formula, source, refractive index
"SiO2 (at 630 nm, quartz, along c)", lab-measured, 1.6
"PbSiO3 (at 589 nm, alamosite, least principal value)", lab-measured, 1.9
"NiAs (at 589 nm, in the basal plane)", lab-measured, 2.1
"Ca2Mg5Si8O22(OH)2 (at 589 nm, tremolite)", lab-measured, 1.6
"CuGaS2 (at 600 nm, along c)", lab-measured, 2.7
"HCaAsO4(H2O)3 (at 589 nm, least principal value)", lab-measured, 1.5
"Al2O3 (at 1529.52 nm, in the basal plane, 297 K)", lab-measured, 1.7
"Si (at 10000 nm, 293 K)", lab-measured, 3.4
"Ag3AsS3 (at 633 nm, proustite, along c)", lab-measured, 2.7
"FeSO4(H2O)5 (at 589 nm, greatest principal value)", lab-measured, 1.5
"ZnSO4(H2O)6 (at 589 nm, bianchite, greatest principal value)", lab-measured, 1.5
"SbTaO4 (at 589 nm, stibiotantalite, middle principal value)", lab-measured, 2.4
"Te (at 10600 nm, light polarisation listed as parallel, [100] acoustic wave)", lab-measured, 4.8
Cu (at 633 nm), lab-measured, 0.24
"Si (film, at 780 nm)", lab-measured, 3.9
"Pt(NH3)2(SCN)2 (isomer with NH3 trans to NH3, greatest principal value)", lab-measured, 2